Reported measurements

[experimental] WSi2 (tetragonal): melting point = 2422 K
[experimental] WC: melting point = 3160 K
[experimental] Co2P2O7 (congruent): melting point = 1513 K
[experimental] MoC (fcc): melting point = 2966 K